Measured properties

| formula | diffusion prefactor D0 [cm²/s], experimental |
|---|---|
| U (Im-3m, γ (bcc), high-temperature linear part of Arrhenius plot, for Ni) | 0.000536 |